[experimental] SiO2 (quartz, AT-cut plate, rotated axes): piezoelectric coefficient e26 = 0.0965 C/m²
[experimental] BaMgF4 (isothermal, 293 K): piezoelectric coefficient e26 = -0.26 C/m²